## CuZn (Pm-3m, B2, for Zn)
Experimental results
activation energy of diffusion: 1.56 eV